Q: What melting point has been measured for Ca(NO3)2(H2O)4?
A: 42.4 °C.

Q: What melting point has been measured for ThO2?
A: 3275 °C.

Task: give the experimental result for (HClO4)2(H2O)5 (solid).
Answer: melting point -33.1 °C

Q: What melting point has been measured for Al23O27N5 (Fd-3m, ceramic, spinel (gamma-AlON))?
A: 2140 °C.

Q: What melting point has been measured for Al (99.992% Al (AA 1199))?
A: 660 °C.

Task: give the experimental result for K (Im-3m, bcc).
Answer: melting point 63.4 °C

Q: What melting point has been measured for Na0.506K0.494Cl (minimum melting point of solid solution series)?
A: 657 °C.

Q: What melting point has been measured for TiO (nonstoichiometric)?
A: 1750 °C.

Task: give the experimental result for BaMnF4 (Cmc21).
Answer: melting point 755 °C

Q: What melting point has been measured for EuSi2 (approximate)?
A: 1499 °C.

Task: give the experimental result for S (γ-S8).
Answer: melting point 106.8 °C

Task: give the experimental result for Tm.
Answer: melting point 1530 °C

Task: give the experimental result for Na (Im-3m, bcc).
Answer: melting point 97.96 °C

Q: What melting point has been measured for CdNd2Te4 (rhombohedral, incongruent)?
A: 1130 °C.

Task: give the experimental result for Ir.
Answer: melting point 2454 °C

Task: give the experimental result for SiO2.
Answer: melting point 1728 °C

Q: What melting point has been measured for SbF3 (approximate)?
A: 290 °C.

Q: What melting point has been measured for YbB6 (cubic, CsCl type)?
A: 2370 °C.

Task: give the experimental result for SrB4O7 (congruent).
Answer: melting point 1015 °C

Task: give the experimental result for MnTiO3 (hexagonal, incongruent).
Answer: melting point 1390 °C

Task: give the experimental result for NbTa4C5 (approximate).
Answer: melting point 3757 °C

Q: What melting point has been measured for P2O5?
A: 566 °C.

Task: give the experimental result for CdO.
Answer: melting point 1540 °C

Task: give the experimental result for Al0.25Ga0.75Sb.
Answer: melting point 860 °C

Q: What melting point has been measured for Ba3(PO4)2?
A: 1730 °C.

Q: What melting point has been measured for RbNbOCl4 (melts with decomposition)?
A: 402 °C.

Q: What melting point has been measured for Mg (triple point temperature)?
A: 650 °C.

Q: What melting point has been measured for BN (hexagonal)?
A: 3000 °C.

Q: What melting point has been measured for TaC0.99 (Fm-3m, B1)?
A: 3983 °C.

Q: What melting point has been measured for AgBiS2 (high matildite)?
A: 801 °C.

Task: give the experimental result for TiBe12 (incongruent, peritectic).
Answer: melting point 1593 °C

Task: give the experimental result for OsF5.
Answer: melting point 70 °C